Task: give the experimental result for Cu (273 to 1273 K).
Answer: linear thermal expansion coefficient 20 10⁻⁶/K

Q: What linear thermal expansion coefficient has been measured for InSb (I, 300 K)?
A: 5 10⁻⁶/K.

Task: give the experimental result for BeO (P63mc, wurtzite, in the basal plane, 300 K).
Answer: linear thermal expansion coefficient 6 10⁻⁶/K

Task: give the experimental result for Ce0.9Ca0.1O1.9 (323 to 1173 K).
Answer: linear thermal expansion coefficient 14 10⁻⁶/K